Reported measurements

composition	work function (experimental) [eV]
Cr	4.35
LaB6 (film, evaporated on polycrystalline Re, after activation by flashing to 1500 C, 300 K)	2.536
VC0.88	3.85
U (orthorhombic, 300 to 938 K)	3.47
Cs (Im-3m, (110) face, bcc)	2.18
Ce	3.07
W ((111) face)	4.41
I (monoclinic)	5.4
Rh ((110) face)	4.86
In4Sn3O12 (film, 1e+21 carriers per cm³, crystalline film sputtered at room temperature, degenerate n-type)	4.8
Cs	2.14
ThB6	2.9
W (clean surface)	4.5
Cr	4.44
W (apparent Richardson value, uncorrected for temperature dependence)	4.53
Pd2Si (approximate mid-value of reported values)	5.1